{"formula": "Co (polycrystal, β, for Co, 1373 to 1678 K)", "source": "measured", "diffusion prefactor D0 [cm²/s]": 0.83}
{"formula": "Fe (γ, 2.0 at% C, for C, 1023 to 1573 K)", "source": "measured", "diffusion prefactor D0 [cm²/s]": 0.27}
{"formula": "Nb (polycrystal, for Ti, 1898 to 2348 K)", "source": "measured", "diffusion prefactor D0 [cm²/s]": 0.4}
{"formula": "Nb0.15Ti0.85 (polycrystal, for U, 1173 to 1673 K)", "source": "measured", "diffusion prefactor D0 [cm²/s]": 0.11}
{"formula": "Be (P63/mmc, hcp, for Be, along c)", "source": "measured", "diffusion prefactor D0 [cm²/s]": 0.68}
{"formula": "Fe (polycrystal, for Fe, 1273 to 1573 K)", "source": "measured", "diffusion prefactor D0 [cm²/s]": 0.44}
{"formula": "Ti3Al (P63/mmc, D0_19, for Fe)", "source": "measured", "diffusion prefactor D0 [cm²/s]": 20}
{"formula": "GaAs (for Mn)", "source": "measured", "diffusion prefactor D0 [cm²/s]": 0.008}
{"formula": "Ni0.9Cr0.1 (for Cr)", "source": "measured", "diffusion prefactor D0 [cm²/s]": 1.4}
{"formula": "CsCl (for Xe, 620 to 740 K)", "source": "measured", "diffusion prefactor D0 [cm²/s]": 0.1}
{"formula": "Cu0.992In0.008 (polycrystal, for Cu, 1005 to 1145 K)", "source": "measured", "diffusion prefactor D0 [cm²/s]": 0.4}
{"formula": "NaCl (below 550 C, for Na)", "source": "measured", "diffusion prefactor D0 [cm²/s]": 1.6e-05}
{"formula": "Fe0.95Mn0.05 (for Fe, 1263 to 1513 K)", "source": "measured", "diffusion prefactor D0 [cm²/s]": 0.066}
{"formula": "Fe (Im-3m, α, δ, paramagnetic state, for Co, 1081 to 1794 K)", "source": "measured", "diffusion prefactor D0 [cm²/s]": 6.4}
{"formula": "Ti (polycrystal, β, for C, 1423 to 1923 K)", "source": "measured", "diffusion prefactor D0 [cm²/s]": 0.00318}
{"formula": "Ta (for Ta)", "source": "measured", "diffusion prefactor D0 [cm²/s]": 0.124}
{"formula": "Fe (Fm-3m, γ (fcc), 0.1 wt% C, for C)", "source": "measured", "diffusion prefactor D0 [cm²/s]": 0.78}
{"formula": "Fe10.4Co89.6 (polycrystal, fcc, ferromagnetic, for Co, 1073 to 1283 K)", "source": "measured", "diffusion prefactor D0 [cm²/s]": 0.0644}
{"formula": "Cr0.15Fe0.85 (polycrystal, for Cr)", "source": "measured", "diffusion prefactor D0 [cm²/s]": 2}
{"formula": "Si (for B, 1113 to 1523 K)", "source": "measured", "diffusion prefactor D0 [cm²/s]": 24}
{"formula": "Nb (for S, 1373 to 1773 K)", "source": "measured", "diffusion prefactor D0 [cm²/s]": 2600}
{"formula": "Li (Im-3m, bcc, for Na, 323 to 449 K)", "source": "measured", "diffusion prefactor D0 [cm²/s]": 0.41}
{"formula": "Ti (polycrystal, β, first (high-Q) term of two-exponential fit, for Cu, 1233 to 1733 K)", "source": "measured", "diffusion prefactor D0 [cm²/s]": 11.3}
{"formula": "Ag0.83Au0.17 (110mAg tracer, for Ag, 908 to 1225 K)", "source": "measured", "diffusion prefactor D0 [cm²/s]": 0.32}